Experimental results

| formula | Seebeck coefficient [μV/K], measured |
|---|---|
| Ta2Ge | -5.4 |
| Cu0.9866Pt0.0134 (273 K) | -1.3 |
| Bi2Se3 (2.1e+19 carriers per cm³, n-type, in the basal plane, 300 K) | -59 |
| Au (99.99% pure, 373 K) | 2.2 |
| Bi (mean over 0-100 C, 273 to 373 K) | -79 |
| K3C60 (298 K) | -11 |
| Pt (298 K) | -5.28 |
| Ag (873.1 K) | 6.37 |
| Cu (absolute thermopower, smoothed reference values, 273 K) | 1.72 |
| CuTi2S4 (Fd-3m, spinel, 298 K) | -12 |
| InAs0.8P0.2 (polycrystal, n-type, carriers 5e16 to 5e17 per cm3, 1073 K) | -170 |
| V2O3 (corundum, metallic phase, approximate value, 300 K) | 12 |
| Fe80B20 (amorphous) | -3.4 |
| Ag (373 K) | 1.84 |
| Fe (older Pb reference scale, 80 K) | 12 |
| Re (older Pb reference scale, 300 K) | -5.42 |